CeRhSi3 is a metal (Eg = 0 eV).

It takes approximately 2.6 eV to lift an electron across the band gap of Si6O3H6.